Reported measurements

Researchers measured Pr (derived from other measured elastic data) and found that its Young's modulus is 35 GPa.

When Mg is measured, the Young's modulus is 45 GPa.

Researchers measured Ba6Yb2Al4O15 (ceramic, about 95% dense ceramic, 298 K) and found that its Young's modulus is 123 GPa.

When LiF ((100) cleavage) is measured, the Young's modulus is 90 GPa.

Researchers measured Mg (hcp) and found that its Young's modulus is 45 GPa.

Researchers measured Mo2C (ceramic, 298 K) and found that its Young's modulus is 533 GPa.

When Al2O3 (hexagonal) is measured, the Young's modulus is 375 GPa.

When Si3N4 (whisker) is measured, the Young's modulus is 370 GPa.

When Al2O3 (ceramic, sintered alumina, rods about 1.5 mm diameter, 1773 K) is measured, the Young's modulus is 147 GPa.

When TiSi2 (ε, 293 K) is measured, the Young's modulus is 259 GPa.

Researchers measured Si3N4 (ceramic, sintered, 293 K) and found that its Young's modulus is 296 GPa.

When Zr is measured, the Young's modulus is 93 GPa.